- SrZrO3 (1273 K): thermal conductivity (experimental) 2.1 W/(m K)
- BeO (ceramic, 99.5% BeO, 2.85 g/cm3, 373 K): thermal conductivity (experimental) 188 W/(m K)
- MgF2 (polycrystal, hot-pressed, 452 K): thermal conductivity (experimental) 11 W/(m K)
- Er (along c, 298 K): thermal conductivity (experimental) 18 W/(m K)
- Si3N4 (ceramic, 293 K): thermal conductivity (experimental) 40 W/(m K)
- U0.8Pu0.2O2 (1000 K): thermal conductivity (experimental) 2.6 W/(m K)
- KCl (187 K): thermal conductivity (experimental) 12 W/(m K)
- Cr (699 K): thermal conductivity (experimental) 76 W/(m K)